- Ag (100 K): Seebeck coefficient (experimental) 0.73 μV/K
- CoSi: Seebeck coefficient (experimental) -46 μV/K
- CeB6 (polycrystal, hot-pressed, values corrected to or at zero porosity, 298 K): Seebeck coefficient (experimental) 2.8 μV/K
- Tl (273 K): Seebeck coefficient (experimental) 0.84 μV/K